| composition | size of the valence band offset [eV], experimental |
|---|---|
| Si (unstrained, derived from SiGe alloys assuming core levels as reference, with Ge, Ge's edge is higher) | 0.78 |
| GaAs (cubic, with GaN) | 1.84 |
| GaN (P63mc, wurtzite, with AlN, GaN's edge is higher) | 0.7 |
| GaAs (GaAs-AlAs sequence; reverse sequence differs, with AlAs, GaAs's edge is higher) | 0.4 |